Experimental results

Ca10(PO4)6CO3 (A-type carbonate apatite) was studied experimentally, and its unit cell equals a = 9.56 Å, c = 6.86 Å.
YFe2O4 (R-3m, (1,1)-type) was studied experimentally, and its unit cell equals c = 24.79 Å.
BaAl (hexagonal) was studied experimentally, and its unit cell equals a = 6.01 Å, c = 17.78 Å.
As measured, BaB8O11(OH)4 (173 K) is found to have a unit cell of a = 7.91 Å, b = 13.94 Å, c = 10.05 Å.
As measured, AuCN (P6/mmm) is found to have a unit cell of a = 3.4 Å, c = 5.09 Å.
As measured, Al(UO2)3(PO4)2(OH)3 (upalite) is found to have a unit cell of b = 16.81 Å.
As measured, Na2SO4(H2O)10 (mirabilite) is found to have a unit cell of a = 11.47 Å, b = 10.36 Å, c = 12.79 Å.
As measured, Bi2Te3 (R-3m, trigonal) is found to have a unit cell of a = 4.38 Å, c = 30.39 Å.
SrRb2P4O12 (I-4) was studied experimentally, and its unit cell equals a = 7.58 Å, c = 10.28 Å.
As measured, Sr(Sr0.5W0.5)O3 ((NH4)3FeF6 type) is found to have a unit cell of a = 8.2 Å.
As measured, PbCuAsS3 (seligmanite) is found to have a unit cell of a = 8.13 Å, b = 8.71 Å, c = 7.63 Å.
As measured, RhGeTe (orthorhombic) is found to have a unit cell of a = 6.36 Å, b = 6.39 Å, c = 11.49 Å.
As measured, Tb3Ni13B2 (P6/mmm, 298 K) is found to have a unit cell of a = 4.94 Å.
Cu2CoGeSe4 (orthorhombic) was studied experimentally, and its unit cell equals a = 5.6 Å.
Al2CuMg (S′ (orthorhombic, metastable)) was studied experimentally, and its unit cell equals a = 4.04 Å, c = 7.18 Å.
Rb2CuCl4(H2O)2 (tetragonal) was studied experimentally, and its unit cell equals c = 8 Å.
As measured, Hf3N4 (I-43d, Th3P4 type) is found to have a unit cell of a = 6.7 Å.
As measured, Pd3Zr (hP16) is found to have a unit cell of a = 5.61 Å, c = 9.23 Å.
K2CaFe(NO2)6 was studied experimentally, and its unit cell equals a = 10.19 Å.
As measured, V1.94Cr0.06O3 (298 K) is found to have a unit cell of a = 5 Å, c = 13.92 Å.
Cd2Na2P6O18(H2O)14 was studied experimentally, and its unit cell equals a = 7.71 Å, b = 11.03 Å, c = 9.23 Å.
NaI (fcc, 298 K) was studied experimentally, and its unit cell equals a = 6.47 Å.
As measured, Ti2InC (MAX phase) is found to have a unit cell of a = 3.13 Å, c = 14.06 Å.
As measured, Zn(NH3)3F2 is found to have a unit cell of a = 7.71 Å, b = 10.88 Å, c = 11.48 Å.